Values from experiment

Q: What cohesive energy has been measured for P (heat of atomization at 300 K or melting point, whichever lower)?
A: 80 kcal/mol.